Reported measurements

Mg(OH)2 (brucite, typical value for natural mineral) by measurement -> density 2.39 g/cm³
(ZrO2)0.9032(Gd2O3)0.0968 by measurement -> density 6.4913 g/cm³
Al2(PO4)(VO4)(H2O)8 (schoderite) by measurement -> density 1.92 g/cm³
Mn3(PO4)2(OH)2(H2O)4 (P21, bermanite, calculated from X-ray cell) by measurement -> density 2.84 g/cm³
NH4NiCl3(H2O)6 (monoclinic) by measurement -> density 1.645 g/cm³
S (orthorhombic, native mineral, rounded specific gravity) by measurement -> density 2 g/cm³
BaHgSnSe4 (calculated from X-ray cell) by measurement -> density 5.918 g/cm³
VO (crystal contains vacancies, below X-ray density) by measurement -> density 5.92 g/cm³
CuFeS2 (powder, α-chalcopyrite, tetragonal, X-ray density from cell) by measurement -> density 4.18 g/cm³
MgV3O8 (orthorhombic, calculated from unit cell) by measurement -> density 3.42 g/cm³
KF (Fm-3m, rock salt, X-ray density) by measurement -> density 2.526 g/cm³
MnWO4 (huebnerite) by measurement -> density 7.12 g/cm³